Values from experiment

CeCoGe3 (I4mm, BaNiSn3 type, T_N1, highest of three successive magnetic transitions) was studied experimentally, and its Néel temperature equals 21 K.
As measured, Gd2O2S (ceramic, zero field) is found to have a Néel temperature of 5.5 K.
PrSn3 (Pm-3m, L1_2 (Cu3Au type)) was studied experimentally, and its Néel temperature equals 7.92 K.
TmMn0.7Fe0.3O3 (P63cm, powder, hexagonal) was studied experimentally, and its Néel temperature equals 98 K.
As measured, MnPt is found to have a Néel temperature of 970 K.
As measured, UBi2 (P4/nmm, Cu2Sb type) is found to have a Néel temperature of 183 K.
Bi2CuO4 was studied experimentally, and its Néel temperature equals 44 K.
TbB6 (Pm-3m, CaB6 type) was studied experimentally, and its Néel temperature equals 19.5 K.
As measured, CeOs2Al10 (YbFe2Al10 type) is found to have a Néel temperature of 28.5 K.
NaCa2Co2V3O12 was studied experimentally, and its Néel temperature equals 8.1 K.
As measured, DyNi2B2C (body-centred tetragonal) is found to have a Néel temperature of 11 K.
As measured, Na2NiFeF7 (polycrystal) is found to have a Néel temperature of 88 K.
FeCl2 (hexagonal layer) was studied experimentally, and its Néel temperature equals 24 K.
SmOs2Si2 was studied experimentally, and its Néel temperature equals 5 K.
Ni(NO3)2(H2O)2 was studied experimentally, and its Néel temperature equals 4.105 K.
As measured, ErCo2B2 is found to have a Néel temperature of 3.3 K.
TbP was studied experimentally, and its Néel temperature equals 8 K.
As measured, Fe2O3 (R-3c, α, hematite, corundum structure) is found to have a Néel temperature of 955 K.
As measured, Eu (simple helical order) is found to have a Néel temperature of 90 K.
Sm was studied experimentally, and its Néel temperature equals 106 K.
MnO (NaCl type) was studied experimentally, and its Néel temperature equals 118 K.
As measured, FeOOH (Cmcm, lepidocrocite (γ)) is found to have a Néel temperature of 50 K.
FeO(OH) (α (goethite)) was studied experimentally, and its Néel temperature equals 400 K.
HoMnO3 (P63cm, hexagonal) was studied experimentally, and its Néel temperature equals 76 K.
YbBa2Cu3O7 (Yb sublattice ordering, oxygen slightly deficient) was studied experimentally, and its Néel temperature equals 0.4 K.
Fe2O3 (α, weak ferromagnetism) was studied experimentally, and its Néel temperature equals 948 K.
NiTiO3 (R-3, ilmenite) was studied experimentally, and its Néel temperature equals 25 K.
As measured, SmBa2Cu3O6.9 (Sm ordering, superconducting sample, oxygen content approximate, from Ising fit to the anomaly) is found to have a Néel temperature of 0.61 K.
As measured, CaMnO3 is found to have a Néel temperature of 125 K.
As measured, Tl2CoF4 is found to have a Néel temperature of 130 K.
As measured, ErH2 (Fm-3m, fluorite type, incommensurate order; hydride or deuteride not distinguished) is found to have a Néel temperature of 2.3 K.
As measured, Ni(OH)2 is found to have a Néel temperature of 30 K.